Reported measurements

- Pb (solid at the melting point): density (experimental) 11.01 g/cm³